Experiment gives BeTa2 (I4/mcm, CuAl2 type) a unit cell of a = 5.99 Å, c = 4.85 Å.
Experiments find that GeI2 (P-3m1, CdI2 type (C6)) has a unit cell of c = 6.8 Å.